Laboratory data

| composition | unit cell, lab-measured |
|---|---|
| KAl(SeO4)2(H2O)12 (Pa-3, α-alum) | a = 12.35 Å |